## CdTe (film, epitaxial film, maximum reported)
Measured results
electron mobility: 100 cm²/(V s)

## SiC (P63mc, 1.7e+17 carriers per cm³, 6H, n-type, sublimation grown, Hall, 293 K)
Measured results
electron mobility: 210 cm²/(V s)

## BaO (polycrystal, O2 pressure below 1e-6 mbar, Hall, 600 K)
Measured results
electron mobility: 5 cm²/(V s)

## SnO2 (film, 5.3e+19 carriers per cm³, sputtered at 500 C substrate, Hall, 298 K)
Measured results
electron mobility: 15 cm²/(V s)

## GaSb (cubic, 300 K)
Measured results
electron mobility: 5000 cm²/(V s)

## SnO2 (film, 1.1e+20 carriers per cm³, pulsed laser deposited without oxygen)
Measured results
electron mobility: 3.8 cm²/(V s)

## ZnO (film, 6.2e+18 carriers per cm³, n-type, grown at 1 mTorr oxygen on sapphire, Hall, 80 K)
Measured results
electron mobility: 11 cm²/(V s)

## SrTiO3 (electron-doped, approximate value, Hall, 298 K)
Measured results
electron mobility: 6 cm²/(V s)

## Ag (film, film much thicker than mean free path, Hall, 298 K)
Measured results
electron mobility: 45 cm²/(V s)

## Si (1e+17 carriers per cm³, low field, doping density 1e17 cm-3, 300 K)
Measured results
electron mobility: 800 cm²/(V s)

## Bi2S3 (Pnma, polycrystal, 2.6e+19 carriers per cm³, orthorhombic, n-type, doped with 0.5 wt% HfCl4, Hall, 298 K)
Measured results
electron mobility: 40 cm²/(V s)

## AlSb (impurity concentration 1e16 cm-3, 300 K)
Measured results
electron mobility: 80 cm²/(V s)

## GaSb (3.5e+17 carriers per cm³, n-type, ohmic (low field), 77 K)
Measured results
electron mobility: 7000 cm²/(V s)

## ZnO (P63mc, 3.6e+13 carriers per cm³, wurtzite, hydrothermally grown bulk crystal, Hall, 298 K)
Measured results
electron mobility: 200 cm²/(V s)

## C (drift, 300 K)
Measured results
electron mobility: 2000 cm²/(V s)

## InP (film, n-type, 5e15 to 1e16 per cm3, single-crystal epitaxial film 50-150 um thick, 300 K)
Measured results
electron mobility: 3000 cm²/(V s)

## SiC (wurtzite, six-layer hexagonal cell, 300 K)
Measured results
electron mobility: 400 cm²/(V s)

## InP (film, 5.7e+15 carriers per cm³, n-type epitaxial layer, carriers = net donor density, Hall, 300 K)
Measured results
electron mobility: 4950 cm²/(V s)

## Ga2O3 (C2/m, β, maximum value, Czochralski-grown, electron density below 1e17 cm-3, Hall, 298 K)
Measured results
electron mobility: 152 cm²/(V s)

## InP (film, n-type, 5e15 to 1e16 per cm3, single-crystal epitaxial film 50-150 um thick, 77 K)
Measured results
electron mobility: 19000 cm²/(V s)

## InP (highest experimental value, Hall, 300 K)
Measured results
electron mobility: 4700 cm²/(V s)

## SiC (6H)
Measured results
electron mobility: 450 cm²/(V s)

## InP (film, 2.3e+14 carriers per cm³, n-type, undoped epitaxial layer, Hall, 300 K)
Measured results
electron mobility: 5200 cm²/(V s)

## InP (300 K)
Measured results
electron mobility: 4500 cm²/(V s)